composition, source, density [g/cm³]
"Cu2CdGeSe4 (I-42m, α, stannite type)", measured, 5.45
"BeO (ceramic, 99.6% purity)", measured, 2.9
Al23O27N5 (ceramic), measured, 3.69
"Mo (Im-3m, bcc, 273 K)", measured, 10.21
"O2 (solid, solid at melting point)", measured, 1.359
"Ti5Si4 (P41212, tetragonal)", measured, 4.25
"AgCl (chlorargyrite, mineral, specific gravity)", measured, 5.55
"Gd2Fe17 (R-3m, Th2Zn17 type, X-ray density)", measured, 8.024
SrN2O2(H2O)5, measured, 2.17
"Fe0.923Si0.077 (nominal 4% Si by weight, vacuum-melted)", measured, 7.6
"CuSO4(H2O)5 (chalcanthite, X-ray density)", measured, 2.2912
"SnCl2(H2O)2 (monoclinic, 298 K)", measured, 2.71
Eu (293 K), measured, 5.245
"Pb (Fm-3m, fcc (A1), X-ray density, 293 K)", measured, 11.345
"U (α, orthorhombic, A20, 293 K)", measured, 19.042
Pu2C3 (bcc), measured, 12.7